Values from experiment

Experiment gives AsSe9 (amorphous, vitreous) a density of 4.4 g/cm³.

Experiment gives PbCO3 (cerussite) a density of 6.5 g/cm³.

Experiments find that Mg (solid at melting point, approximate, 923 K) has a density of 1.6 g/cm³.

Experiment gives C (graphite, typical specific gravity) a density of 2.2 g/cm³.

Experiment gives CaMnMg2(H2O)8Fe2(OH)2(PO4)4 (P2/c, jahnsite, X-ray density from cell) a density of 2.7 g/cm³.

Experiment gives S (β, 369 K) a density of 1.9 g/cm³.

Experiments find that Cs (given as relative density, 293 K) has a density of 1.9 g/cm³.

Experiments find that Lu2PbSe4 (orthorhombic, calculated from X-ray cell) has a density of 7.8 g/cm³.

Experiment gives CuFe4(SO4)6(OH)2(H2O)20 (cuprocopiapite) a density of 2.1 g/cm³.

Experiment gives NaAlSi3O8 (P-1, low albite) a density of 2.6 g/cm³.

Experiment gives CuDy3SiSe7 (hexagonal, calculated from X-ray cell) a density of 6.7 g/cm³.

Experiments find that HgCl2 (orthorhombic) has a density of 5.5 g/cm³.

Experiment gives K2Mg(SO4)2(H2O)4 (C2/m, leonite, 293 K) a density of 2.2 g/cm³.

Experiment gives Na2B4O7(H2O)10 (C2/c, borax, 298 K) a density of 1.7 g/cm³.

Experiments find that Cd(BrO3)2(H2O) (orthorhombic, 298 K) has a density of 3.8 g/cm³.

Experiments find that Co3(PO4)2(H2O)8 (powder, 298 K) has a density of 2.8 g/cm³.

Experiments find that K2FeCl5(H2O) (erythrosiderite, given as specific gravity) has a density of 2.4 g/cm³.

Experiment gives LiH (7Li isotope, 298 K) a density of 0.78 g/cm³.

Experiments find that FeTiO3 (ilmenite, specific gravity) has a density of 4.7 g/cm³.

Experiments find that Pb (approximate, rounded value) has a density of 11 g/cm³.

Experiment gives Na2BaAl4Si4O16 (banalsite) a density of 3.1 g/cm³.

Experiment gives KMg3AlSi3O10F2 (fluorphlogopite, monoclinic) a density of 2.9 g/cm³.

Experiments find that HfP (hexagonal, theoretical density from lattice) has a density of 9.8 g/cm³.

Experiments find that Al2O3 (R-3c, corundum, specific gravity of sapphire) has a density of 4 g/cm³.

Experiment gives NbC (Fm-3m, B1 (NaCl)) a density of 7.8 g/cm³.

Experiments find that Cu2GeTe3 (tetragonal, X-ray density from lattice parameters) has a density of 6.1 g/cm³.

Experiments find that ZrO2 (baddeleyite, specific gravity) has a density of 5.7 g/cm³.

Experiment gives MnSe (cubic, 288 K) a density of 5.5 g/cm³.

Experiment gives SrTiO3 (293 K) a density of 5.1 g/cm³.

Experiment gives K2LiAlF6 (P3m1, high-temperature form, X-ray density) a density of 3 g/cm³.

Experiments find that EuCl2 has a density of 4.9 g/cm³.

Experiment gives Cs2Nb4O11 (Pnn2) a density of 4.8 g/cm³.